Task: give the experimental result for Fe (Im-3m, δ, fully dense, for P, 1643 to 1673 K).
Answer: diffusion prefactor D0 2.9 cm²/s

Q: What diffusion prefactor D0 has been measured for Cu (for Co, 640 to 848 K)?
A: 0.43 cm²/s.

Q: What diffusion prefactor D0 has been measured for Ti (Im-3m, β, for V, 1173 to 1523 K)?
A: 0.00031 cm²/s.

Q: What diffusion prefactor D0 has been measured for Th (α, chemical diffusion, for N, 1118 to 1763 K)?
A: 0.0021 cm²/s.

Task: give the experimental result for Zn (for In, 544 to 686 K).
Answer: diffusion prefactor D0 0.062 cm²/s

Q: What diffusion prefactor D0 has been measured for Ti0.917Fe0.083 (for Fe, 1273 to 1573 K)?
A: 3.6 cm²/s.

Q: What diffusion prefactor D0 has been measured for InP (for In, 1111 to 1253 K)?
A: 100000 cm²/s.

Q: What diffusion prefactor D0 has been measured for Ni (for C, 873 to 1673 K)?
A: 0.12 cm²/s.

Task: give the experimental result for ZnSe (for Zn).
Answer: diffusion prefactor D0 9.8 cm²/s

Q: What diffusion prefactor D0 has been measured for Zr (Im-3m, polycrystal, β, for V, 1143 to 1473 K)?
A: 0.00759 cm²/s.

Q: What diffusion prefactor D0 has been measured for Fe (α, chemical diffusion, over solid solution range, for Mo, 1063 to 1458 K)?
A: 10 cm²/s.

Task: give the experimental result for CuZn (β-brass, disordered, for Zn, 772 to 991 K).
Answer: diffusion prefactor D0 0.0035 cm²/s

Q: What diffusion prefactor D0 has been measured for TiO2 (P42/mnm, rutile, for O, 980 to 1570 K)?
A: 0.002 cm²/s.

Task: give the experimental result for Si0.2Ge0.8 (unstrained, for Ge).
Answer: diffusion prefactor D0 81 cm²/s

Task: give the experimental result for Ag0.17Au0.83 (198Au tracer, for Au, 985 to 1274 K).
Answer: diffusion prefactor D0 0.12 cm²/s

Task: give the experimental result for U (Im-3m, γ, for Cu, 1053 to 1353 K).
Answer: diffusion prefactor D0 0.002 cm²/s

Q: What diffusion prefactor D0 has been measured for Fe0.48Al0.52 (polycrystal, for Fe)?
A: 60 cm²/s.

Task: give the experimental result for Ti (β, for H, 1173 to 1293 K).
Answer: diffusion prefactor D0 0.00195 cm²/s

Q: What diffusion prefactor D0 has been measured for Si (diamond, migration of interstitial carbon, neutral and positive charge states, for C)?
A: 0.44 cm²/s.

Q: What diffusion prefactor D0 has been measured for Si (for O)?
A: 0.19 cm²/s.

Q: What diffusion prefactor D0 has been measured for Zr (P63/mmc, polycrystal, α, for V, 873 to 1123 K)?
A: 1.12e-08 cm²/s.

Task: give the experimental result for InSb (for Se, 470 to 720 K).
Answer: diffusion prefactor D0 0.016 cm²/s

Q: What diffusion prefactor D0 has been measured for TiB (along whisker axis, for B)?
A: 0.04376 cm²/s.

Q: What diffusion prefactor D0 has been measured for Fe0.94Co0.06 (polycrystal, for Co, 1233 to 1493 K)?
A: 20.54 cm²/s.

Q: What diffusion prefactor D0 has been measured for Ni (for Cu)?
A: 0.65 cm²/s.

Task: give the experimental result for NiO (oxygen pressure 0.77 to 1.0 atm, for S).
Answer: diffusion prefactor D0 0.000138 cm²/s

Q: What diffusion prefactor D0 has been measured for NaCl (for Ni)?
A: 0.2 cm²/s.

Q: What diffusion prefactor D0 has been measured for Fe (Fm-3m, γ (fcc), for P)?
A: 28.3 cm²/s.

Q: What diffusion prefactor D0 has been measured for Ni (Arrhenius fit to measured D, for Cu, 1048 to 1323 K)?
A: 0.246 cm²/s.

Task: give the experimental result for Fe (Im-3m, polycrystal, δ, for Fe, 1701 to 1765 K).
Answer: diffusion prefactor D0 2.01 cm²/s

Task: give the experimental result for Ni3Sn2 (P63/mmc, B8_2, for Sn, along c).
Answer: diffusion prefactor D0 4.55 cm²/s

Task: give the experimental result for Tl2Se (pseudo-hexagonal, for Tl, 423 to 573 K).
Answer: diffusion prefactor D0 0.00117 cm²/s